Laboratory data

By experiment, one obtains for GaAs0.25Sb0.75 (film) a unit cell of a = 5.99 Å.

Measurements on K3Mn2F7 (I4/mmm, powder, Sr3Ti2O7 type) yield a unit cell of c = 21.66 Å.

By experiment, one obtains for CrSe (NiAs type) a unit cell of a = 3.69 Å, c = 6.03 Å.

By experiment, one obtains for (PbS)1.12VS2 (monoclinic misfit layer, VS2 sublattice) a unit cell of a = 3.28 Å.

Measurements on Zn(H2O)6SnF6 (S6_1) yield a unit cell of a = 9.73 Å, c = 10.21 Å.

Measurements on PrN (Fm-3m, rocksalt) yield a unit cell of a = 5.17 Å.

By experiment, one obtains for ErFe0.925Co0.925V0.15 (Fd-3m, powder, MgCu2 type) a unit cell of a = 7.26 Å.

By experiment, one obtains for NaCa2Mg4AlSi6Al2O22(OH)2 (pargasite) a unit cell of a = 9.91 Å, b = 17.99 Å, c = 5.26 Å.